H2 (solid, solid para-H2 with 0.5% ortho, 4 K) | measured | thermal conductivity 200 W/(m K)
ZrO2 (ceramic, typical value) | measured | thermal conductivity 3 W/(m K)
Bi0.48Sb1.52Te2.91Se0.09 (polycrystal, lattice part, p-type, doped with 0.1 wt% Pb, sintered pressed powder, along pressing direction, 298 K) | measured | thermal conductivity 0.915 W/(m K)
ZrSiO4 (ceramic, zircon, 5-15% porosity, 1273 K) | measured | thermal conductivity 3.3 W/(m K)